Experiment gives Cr3Si (Pm-3n, A15) a unit cell of a = 4.564 Å. Experiments find that HoMn2Ge2 (I4/mmm, powder, ThCr2Si2 type) has a unit cell of a = 3.977 Å, c = 10.845 Å. Experiments find that Ca5Al6O14 has a unit cell of a = 11.253 Å, b = 10.966 Å, c = 10.29 Å. Experiments find that Bi2GeO5 has a unit cell of a = 15.697 Å, b = 5.493 Å, c = 5.384 Å. Experiments find that Bi2Te3 (tetradymite, 298 K) has a unit cell of a = 4.383 Å, c = 30.487 Å. Experiment gives Ba5Si8O21 (monoclinic) a unit cell of b = 4.693 Å. Experiment gives HfTe1.93 (hexagonal) a unit cell of a = 3.949 Å, c = 6.651 Å. Experiment gives YC (Fm-3m, NaCl type) a unit cell of a = 5.11 Å.